[lab-measured] Tl2Te (298 K): standard entropy = 41.6 cal/(mol K)
[lab-measured] Na2SO4 (III, metastable phase, 298.15 K): standard entropy = 37.03 cal/(mol K)
[lab-measured] Li2SO4 (298 K): standard entropy = 27.5 cal/(mol K)
[lab-measured] LiOH (298 K): standard entropy = 10.2 cal/(mol K)
[lab-measured] KAlSi2O6 (leucite, 298 K): standard entropy = 44.05 cal/(mol K)
[lab-measured] NaAlSi3O8 (P-1, low albite, 298 K): standard entropy = 50.2 cal/(mol K)
[lab-measured] KMnF3 (cubic, S-S0, from heat capacity measured at 80-300 K, 298.15 K): standard entropy = 38.02 cal/(mol K)
[lab-measured] Nd2Te3 (298 K): standard entropy = 60.56 cal/(mol K)
[lab-measured] HgO (red, 298 K): standard entropy = 17.2 cal/(mol K)
[lab-measured] Co2C (orthorhombic, 298 K): standard entropy = 17.8 cal/(mol K)
[lab-measured] AlSb (298 K): standard entropy = 15.36 cal/(mol K)
[lab-measured] Cs (Im-3m, bcc): standard entropy = 20.16 cal/(mol K)